Experimental results

When CsCdSmSe3 (153 K) is measured, the density is 5.529 g/cm³.
When SrCl2(H2O)6 is measured, the density is 1.954 g/cm³.
Researchers measured Cu (electrolytic (ETP) copper, typical value, 298 K) and found that its density is 8.94 g/cm³.
Researchers measured Pt (Fm-3m, fcc, native mineral) and found that its density is 21.5 g/cm³.
When Bi(NO3)3(H2O)5 (given as specific gravity) is measured, the density is 2.82 g/cm³.
When Be4Si2O7(OH)2 (bertrandite) is measured, the density is 2.61 g/cm³.
When MgSO4(H2O)6 (hexahydrite, monoclinic, specific gravity of mineral) is measured, the density is 1.76 g/cm³.
When SiO2 (quartz, amethyst, specific gravity) is measured, the density is 2.66 g/cm³.
When Ca5H2(AsO4)4(H2O)9 (guerinite, specific gravity of mineral) is measured, the density is 2.68 g/cm³.
Researchers measured Na2ZrSi3O9(H2O)2 (Pna21, gaidonnayite, natural mineral) and found that its density is 2.67 g/cm³.
When As4S4 is measured, the density is 3.5 g/cm³.
When CdO (cubic, brown or red crystals) is measured, the density is 8.15 g/cm³.
When In (293 K) is measured, the density is 7.362 g/cm³.
When Li (specific gravity) is measured, the density is 0.534 g/cm³.
Researchers measured Co (hcp, 298 K) and found that its density is 8.78 g/cm³.
When CdO is measured, the density is 8.3 g/cm³.
Researchers measured NbC (Fm-3m, NaCl type) and found that its density is 7.76 g/cm³.
When SiC (alpha, whisker, from specific gravity) is measured, the density is 3.15 g/cm³.
When Ni2.42Ti0.74Si0.05O4 (Fd-3m, powder, defect spinel) is measured, the density is 5.58 g/cm³.
When InSb (solid at melting point, 808 K) is measured, the density is 5.74 g/cm³.
When Y2O3 (cubic, theoretical density) is measured, the density is 5.03 g/cm³.
When TiO (cubic, macroscopic density, quenched from 1000 C, vacancy-containing, 298 K) is measured, the density is 4.917 g/cm³.
Researchers measured Mg(PO3OH)(H2O)7 (C2/c, phosphorrösslerite, measured specific gravity) and found that its density is 1.725 g/cm³.
When Al2TiO5 (orthorhombic, 298 K) is measured, the density is 3.67 g/cm³.